Reported measurements

HfO2 (monoclinic, along b, 301 to 535 K) by measurement -> linear thermal expansion coefficient 0 10⁻⁶/K
Cu (polycrystal, commercially pure C1100, 293 to 573 K) by measurement -> linear thermal expansion coefficient 17.7 10⁻⁶/K
Mg (polycrystal, 173 K) by measurement -> linear thermal expansion coefficient 21.8 10⁻⁶/K
MgAl2O4 (ceramic) by measurement -> linear thermal expansion coefficient 6.6 10⁻⁶/K
C (Fd-3m, diamond, 800 K) by measurement -> linear thermal expansion coefficient 3.83 10⁻⁶/K
ZrO2 (monoclinic) by measurement -> linear thermal expansion coefficient 7.56 10⁻⁶/K
La0.6Sr0.4Co0.2Fe0.8O3 (perovskite, oxygen-deficient (3-delta), includes chemical expansion, 303 to 1273 K) by measurement -> linear thermal expansion coefficient 17.5 10⁻⁶/K
CaCO3 (in the basal plane, 638 K) by measurement -> linear thermal expansion coefficient -3.8 10⁻⁶/K
Al (polycrystal, 300 to 850 K) by measurement -> linear thermal expansion coefficient 23.79 10⁻⁶/K
Y2O3 (273 to 500 K) by measurement -> linear thermal expansion coefficient 6.9 10⁻⁶/K
SiC (α, hexagonal, 298 to 1273 K) by measurement -> linear thermal expansion coefficient 5 10⁻⁶/K
Y2O3 (cubic, 923 to 1773 K) by measurement -> linear thermal expansion coefficient 9.4 10⁻⁶/K
CuI (100 K) by measurement -> linear thermal expansion coefficient 14.2 10⁻⁶/K
Se (helical chain, in the basal plane, 300 K) by measurement -> linear thermal expansion coefficient 70 10⁻⁶/K
In (fct) by measurement -> linear thermal expansion coefficient 32.4 10⁻⁶/K
SiC (300 to 1073 K) by measurement -> linear thermal expansion coefficient 4.68 10⁻⁶/K